Experimental results

Cu2(PO4)(OH) (libethenite) | measured | unit cell a = 8.062 Å, b = 8.384 Å, c = 5.881 Å
Yb (β, fcc) | measured | unit cell a = 5.49 Å
RbMnCl3(H2O)2 (α) | measured | unit cell a = 9.005 Å, b = 7.055 Å, c = 11.34 Å
Pb8Na2(PO4)6 (P63/m, apatite) | measured | unit cell c = 7.2 Å
CuCl2(H2O)2 (eriochalcite) | measured | unit cell a = 7.414 Å, b = 8.089 Å, c = 3.746 Å
NiAsS (gersdorffite, cubic) | measured | unit cell a = 5.693 Å
YbBa2Cu3O7 (ceramic, orthorhombic YBa2Cu3O7 type) | measured | unit cell a = 3.81 Å, b = 3.88 Å, c = 11.64 Å
Cu2CdSiSe4 (orthorhombic) | measured | unit cell a = 7.99 Å, b = 6.824 Å